Laboratory data

MgB2O4(H2O)3 (pinnoite) by measurement -> density 2.3 g/cm³
ErSnTe2 (orthorhombic) by measurement -> density 7.3 g/cm³
CsCeSiS4 (orthorhombic, X-ray density) by measurement -> density 3.7 g/cm³
Ni2Si (orthorhombic, calculated from X-ray lattice constants) by measurement -> density 7.5 g/cm³
Ca3Fe2(SiO4)3 (Ia-3d, andradite (garnet), calculated from unit cell, given as specific gravity) by measurement -> density 3.9 g/cm³
CaCl2 (given as relative density) by measurement -> density 2.2 g/cm³
K4Co(CN)6 (298 K) by measurement -> density 2 g/cm³
Mg3Si2O5(OH)4 (antigorite) by measurement -> density 2.6 g/cm³
Sc (printed as specific gravity) by measurement -> density 3 g/cm³
Fe40Ni40B20 (amorphous, 298 K) by measurement -> density 7.7 g/cm³
Sb2O3 (Fd-3m, senarmontite, natural mineral) by measurement -> density 5.6 g/cm³
CuNd3SiS7 (hexagonal, calculated from X-ray cell) by measurement -> density 4.9 g/cm³
TiCl3 (hexagonal, 298 K) by measurement -> density 2.6 g/cm³
GdMg (Pm-3m, powder, CsCl type, 302 K) by measurement -> density 5.4 g/cm³
Bi12GeO20 (I23, theoretical density from X-ray cell) by measurement -> density 9.2 g/cm³
Cr(NH3)6Cl3 by measurement -> density 1.6 g/cm³
K3Cs6Sb(GaSb3) (hexagonal, calculated from X-ray cell) by measurement -> density 4.1 g/cm³
Ca2SiO3(OH)2 (hillebrandite, natural) by measurement -> density 2.7 g/cm³
Pt0.647Ir0.353 by measurement -> density 22 g/cm³
WC by measurement -> density 16 g/cm³
ClF2SbF6 (triclinic, X-ray density) by measurement -> density 3.3 g/cm³
TaO2 (tetragonal, 298 K) by measurement -> density 10 g/cm³
Li7Sn2 (Cmmm, orthorhombic) by measurement -> density 3 g/cm³
Ga2O3 (C2/m, β) by measurement -> density 6 g/cm³
Na8(N5)8(H2O)3 (100 K) by measurement -> density 1.3 g/cm³
NH4H2PO4 (tetragonal, 293 K) by measurement -> density 1.8 g/cm³
Zr0.6438Yb0.3562O1.8219 (Fm-3m, fluorite) by measurement -> density 7.2 g/cm³
SrMn0.5U0.5O3 (perovskite, from unit-cell volume) by measurement -> density 6.6 g/cm³
Li (300 K) by measurement -> density 0.54 g/cm³
B (293 K) by measurement -> density 2.3 g/cm³
Pb3GeO2(OH)2(SO4)2 (Pnma, itoite) by measurement -> density 6.7 g/cm³
BiCa4V3O13 (P63, apatite, calculated from unit cell) by measurement -> density 4.1 g/cm³